Pb(PO3)2 (P21/c, polymetaphosphate, mean over 7-coordinate Pb site, for Pb-O) | experimental | bond length 2.58 Å